| Material | Eg (eV) |
|---|---|
| TlSbS₂ | 1.56 |
| LaOCuS | 3.1 |
| PuS | 0.24 |
| InTlSnS₄ | 1.8 |